Experimental results

compound & method & hyperfine field [kOe] \\
\hline
Zr0.4U0.6Fe2 (for Fe, 85 K) & experiment & 85 \\
Li0.5Fe2.5O4 (ordered, Fe3+, for Fe, 298 K) & experiment & 508 \\
Fe2O3 (film, β, d site, for Fe, 90 K) & experiment & 305 \\
Nd2Fe17N2.6 (18h site average, for Fe, 85 K) & experiment & 330 \\
Fe3O4 (Fd-3m, magnetite, A site Fe3+, for Fe, 298 K) & experiment & 490 \\
Fe5C2 (chi carbide, monoclinic Mn5C2 type, site II, for Fe, 298 K) & experiment & 184 \\
GdFe3 (R-3m, PuNi3 type, b site, for Fe, 4.2 K) & experiment & 233 \\
Cr1.4Fe0.6O3 (R-3c, corundum, for Fe, 77 K) & experiment & 466 \\
Pd (very dilute 54Mn impurity in Pd host, saturation value, high applied field, for Mn) & experiment & 415 \\
FeF2 (amorphous, film, mean of distribution, extrapolated to 0 K, for Fe, 0 K) & experiment & 165 \\
Fe7C3 (film, site 3 of 3, for Fe, 298 K) & experiment & 162 \\
SmFeO3 (distorted perovskite, extrapolated to 0 K, for Fe, 0 K) & experiment & 552 \\